Q: What hole mass has been measured for Cd0.15Hg0.85Te?
A: 0.5 m_e.

Q: What hole mass has been measured for InP (averaged hole mass)?
A: 0.64 m_e.

Task: give the experimental result for GaAs (light holes).
Answer: hole mass 0.08 m_e

Q: What hole mass has been measured for PbSe (Fm-3m, halite, band curvature mass, L valleys, transverse, 298 K)?
A: 0.047 m_e.

Q: What hole mass has been measured for GaP (heavy holes)?
A: 0.57 m_e.

Q: What hole mass has been measured for PbTe (Fm-3m, NaCl structure, L-point valley, band-edge mass, longitudinal)?
A: 0.28 m_e.

Q: What hole mass has been measured for ZnO (density-of-states)?
A: 0.59 m_e.

Q: What hole mass has been measured for CdSe (P63mc, wurtzite, second valence band (B), in the basal plane)?
A: 0.9 m_e.

Q: What hole mass has been measured for SnS (Pnma, orthorhombic, in the basal plane)?
A: 0.2 m_e.

Task: give the experimental result for GaN (P63mc, wurtzite, heavy hole, along c).
Answer: hole mass 2.2 m_e

Task: give the experimental result for InAs (heavy holes, 300 K).
Answer: hole mass 0.37 m_e

Q: What hole mass has been measured for Mg2Si (Fm-3m, CaF2 type, single value for the two degenerate upper valence bands)?
A: 0.9 m_e.